The accepted value for the band gap of AgTe is around 0.73 eV. Ba₃GeTeS₄ is a semiconductor whose band gap is around 2.5 eV.